Laboratory data

## Mg6Fe2CO3(OH)16(H2O)4 (P63/mmc, sjögrenite)
Experimental results
unit cell: a = 6.21 Å, c = 15.6 Å